Experimental results

formula, source, refractive index
"Al2(PO4)F2(OH)(H2O)7 (Fddd, at 589 nm, fluellite, natural, Pleystein, middle principal value)", experimental, 1.495
"NaCl (at 640 nm, 293 K)", experimental, 1.5414
GaAs, experimental, 3.2
"MnO(OH) (P21/c, at 589 nm, manganite, greatest principal value)", experimental, 2.53
Ge (at 206.6 nm), experimental, 1.023
"KB5O8(H2O)4 (at 390 nm, along a, 298 K)", experimental, 1.5021
"Mg4(OH)2(CO3)3(H2O)3 (at 589 nm, hydromagnesite, middle principal value)", experimental, 1.528
"Tb(BrO3)3(H2O)9 (at 589 nm, greatest principal value)", experimental, 1.605
GaAs (at 700 nm), experimental, 3.672
"LiAlSi2O6 (at 589 nm, high-temperature tetragonal spodumene, in the basal plane)", experimental, 1.516
"Zn3(PO4)2(H2O)4 (at 589 nm, α-hopeite, least principal value)", experimental, 1.572
Si (infrared window data), experimental, 3.49